Values from experiment

compound, source, piezoelectric coefficient d11 [pC/N]
SiO2 (quartz), measured, -2.1
"Ca3TaAl3Si2O14 (langasite type, 298 K)", measured, 4.3
"La3Nb0.5Ga5.5O14 (langasite type, 298 K)", measured, 7.4
"SiO2 (quartz, right-handed quartz, 298 K)", measured, -2.3
"SiO2 (quartz, longitudinal effect)", measured, 2.3